Laboratory data

In the laboratory, LiH (Fm-3m, rock salt, X-ray density) shows a density of 0.77 g/cm³. In the laboratory, Mn5H2(PO4)4(H2O)3 (palaite) shows a density of 3.15 g/cm³. In the laboratory, PbSeO4 (monoclinic) shows a density of 6.48 g/cm³. According to lab measurements, CuI (γ, cubic) has a density of 5.67 g/cm³. According to lab measurements, ZnO2(H2O)0.5 (powder) has a density of 3 g/cm³. In the laboratory, GeO2 (amorphous, 290 K) shows a density of 3.63 g/cm³. In the laboratory, CuFe2O4 (spinel, quenched) shows a density of 5.42 g/cm³. In the laboratory, Mg6Si4O10(OH)8 (lizardite) shows a density of 2.53 g/cm³. According to lab measurements, Ag3AsS3 (proustite) has a density of 5.55 g/cm³. According to lab measurements, SrSn (Cmcm, CrB type) has a density of 5.02 g/cm³. According to lab measurements, Rh has a density of 12.47 g/cm³. In the laboratory, Sr2FeGe2OS6 (tetragonal, calculated from lattice parameters, 100 K) shows a density of 3.561 g/cm³. According to lab measurements, K (Im-3m, bcc, 200 K) has a density of 0.873 g/cm³. In the laboratory, BaAl2Si2O8 (C2/c, celsian, 298 K) shows a density of 3.4 g/cm³. In the laboratory, LiClO4 (orthorhombic) shows a density of 2.428 g/cm³. According to lab measurements, Cd(BO2)2(H2O) has a density of 3.76 g/cm³. According to lab measurements, FeWO4 (P2/c, ferberite, calculated from unit cell) has a density of 7.549 g/cm³. In the laboratory, LiAlSi2O6 (spodumene, calculated from X-ray cell) shows a density of 3.19 g/cm³. According to lab measurements, Ni31Si12 (γ, Ni31Si12 type) has a density of 7.58 g/cm³. In the laboratory, VOBr (Pmmn) shows a density of 4.53 g/cm³. In the laboratory, MgO (298 K) shows a density of 3.579 g/cm³. In the laboratory, AlB12 (tetragonal) shows a density of 2.55 g/cm³. In the laboratory, B (rhombohedral) shows a density of 2.5 g/cm³. According to lab measurements, Mg2SiO4 (forsterite, bulk density, 298 K) has a density of 3.225 g/cm³.